Values from experiment

Researchers measured LiKSO4 (from measured elastic compliances, 1/s33, along c) and found that its Young's modulus is 54.05 GPa. Researchers measured Pt (fcc) and found that its Young's modulus is 158.2 GPa.